Experimental results

Zn (P63/mmc, hcp, along a) | experimental | unit cell a = 2.66 Å
Ni9Sn2S2 (tetragonal, 173 K) | experimental | unit cell a = 3.67 Å, c = 25.47 Å
ZnGa2Te4 (defect chalcopyrite, structure assignment uncertain, 298 K) | experimental | unit cell a = 5.94 Å, c = 11.87 Å
BaNiN | experimental | unit cell a = 9.64 Å, b = 13.67 Å, c = 5.43 Å